Reported measurements

[measured] BaAl2Si3O10(H2O)4 (at 589 nm, edingtonite, least principal value): refractive index = 1.5383